Values from experiment

## Ba3Ti4Ta4O21 (ceramic, at 4.3 GHz)
Experimental results
static permittivity: 48

## CaCO3 (aragonite, at 400 MHz, along c)
Experimental results
static permittivity: 6.55

## CaCO3 (aragonite, at about 100 MHz, along a)
Experimental results
static permittivity: 9.9

## Al2O3 (sapphire, at 10 GHz, in the basal plane, 25 K)
Experimental results
static permittivity: 9.4

## BaTiO3 (cubic, at 1 MHz, 448 K)
Experimental results
static permittivity: 1610

## Cu2S (chalcocite, real part at 0.915 GHz, lossy mineral sample, 373 K)
Experimental results
static permittivity: 17.64

## SiO2 (quartz, listed as eps33, for 0 degree X-cut, 303 K)
Experimental results
static permittivity: 4.6

## BaLa4Ti4O15 (P-3c1, ceramic, at 6.96 GHz, 98.4% dense)
Experimental results
static permittivity: 44.4

## HIO3 (orthorhombic, free (constant stress), along a)
Experimental results
static permittivity: 7.2

## HgS (P3221, α, along c)
Experimental results
static permittivity: 23.5

## Al2O3 (low audio frequency, representative value, 298 K)
Experimental results
static permittivity: 8.8

## BeO (ceramic, 99.5% beryllia, density 2.88 g/cm3, at 1 MHz, 298 K)
Experimental results
static permittivity: 6.4